Researchers measured Ni (solid-vapor interface, nearly isotropic, 1400 K) and found that its mean surface energy is 2.04 J/m². Researchers measured Al2O3 (2073 K) and found that its mean surface energy is 0.905 J/m². When Al2O3 (solid, 2123 K) is measured, the mean surface energy is 0.905 J/m². Researchers measured Fe (Fm-3m, γ, solid-gas interface, 1573 K) and found that its mean surface energy is 1.95 J/m². Researchers measured Si3N4 (powder, clean powder) and found that its mean surface energy is 1.8 J/m². Researchers measured SiO2 and found that its mean surface energy is 0.462 J/m². When ZrO2 (P42/nmc, powder, tetragonal, surface enthalpy, nanocrystalline, area from XRD crystallite size) is measured, the mean surface energy is 0.9 J/m². Researchers measured Al (at melting point) and found that its mean surface energy is 1.08 J/m². When NaCl (powder, sum of spreading pressure and solid-liquid surface tension) is measured, the mean surface energy is 0.227 J/m². When Ag is measured, the mean surface energy is 1.3 J/m². Researchers measured Ti (solid-vapor, at the melting point) and found that its mean surface energy is 1.69 J/m². When NaCl (powder) is measured, the mean surface energy is 0.276 J/m². When Ca(OH)2 (powder, surface enthalpy from heat of dissolution of powder, 296 K) is measured, the mean surface energy is 1.18 J/m². When Au (experimental average, extrapolated to 0 K) is measured, the mean surface energy is 1.5 J/m². When Al2O3 (R-3c, corundum, 2123 K) is measured, the mean surface energy is 0.905 J/m². When Au (polycrystal, surface free energy, wire in He, 1290 to 1315 K) is measured, the mean surface energy is 1.4 J/m². When Fe (at high temperature) is measured, the mean surface energy is 1.915 J/m². Researchers measured Nb (2410 to 2530 K) and found that its mean surface energy is 2.21 J/m². When Ca(OH)2 (powder, total surface energy (enthalpy), area from nitrogen adsorption) is measured, the mean surface energy is 1.18 J/m². Researchers measured SiO2 (amorphous, siloxane (Si-O-Si) surface) and found that its mean surface energy is 0.26 J/m². When In (413 K) is measured, the mean surface energy is 0.63 J/m². Researchers measured Fe and found that its mean surface energy is 2 J/m². Researchers measured SiC (hexagonal) and found that its mean surface energy is 3 J/m². When Ni (surface tension of solid near melting point, 1675 K) is measured, the mean surface energy is 1.75 J/m².